{"formula": "GaSb (for Cd)", "source": "experimental", "diffusion prefactor D0 [cm²/s]": 1.5e-06}
{"formula": "U0.27Zr0.73 (polycrystal, for Zr, 1173 to 1338 K)", "source": "experimental", "diffusion prefactor D0 [cm²/s]": 0.028}
{"formula": "ZrSiO4 (zircon, for Th)", "source": "experimental", "diffusion prefactor D0 [cm²/s]": 863000}
{"formula": "V0.995Zr0.005 (polycrystal, for V, 1578 to 1888 K)", "source": "experimental", "diffusion prefactor D0 [cm²/s]": 86}
{"formula": "Cu0.96Zn0.04 (for Zn, 1073 K)", "source": "experimental", "diffusion prefactor D0 [cm²/s]": 0.0525}
{"formula": "Cd (for Cd, in the basal plane, 420 to 600 K)", "source": "experimental", "diffusion prefactor D0 [cm²/s]": 0.18}
{"formula": "W (for N, 1673 to 2273 K)", "source": "experimental", "diffusion prefactor D0 [cm²/s]": 0.0024}
{"formula": "CdS (diffusion of singly ionized Cd interstitials, not tracer self-diffusion, for Cd, 723 to 923 K)", "source": "experimental", "diffusion prefactor D0 [cm²/s]": 2.1e-05}
{"formula": "Al2O3 (polycrystal, lattice diffusion, for Ni, 1493 to 1643 K)", "source": "experimental", "diffusion prefactor D0 [cm²/s]": 12600}
{"formula": "Hf (Im-3m, polycrystal, β, for Hf, 2068 to 2268 K)", "source": "experimental", "diffusion prefactor D0 [cm²/s]": 0.0012}
{"formula": "CdTe (n- and p-type, above 490 C, near minimum total pressure, for O)", "source": "experimental", "diffusion prefactor D0 [cm²/s]": 6e-10}
{"formula": "Al (for In, 715 to 929 K)", "source": "experimental", "diffusion prefactor D0 [cm²/s]": 1.16}
{"formula": "Ta (bcc, dilute limit, middle of three temperature ranges, for H)", "source": "experimental", "diffusion prefactor D0 [cm²/s]": 0.00042}
{"formula": "Fe (γ, for Fe, 1350 to 1600 K)", "source": "experimental", "diffusion prefactor D0 [cm²/s]": 1.1}
{"formula": "Nb0.62U0.38 (interdiffusion, for Nb-U, 1423 to 1673 K)", "source": "experimental", "diffusion prefactor D0 [cm²/s]": 0.149}
{"formula": "Fe (dilute, below 1800 K, for N)", "source": "experimental", "diffusion prefactor D0 [cm²/s]": 0.0066}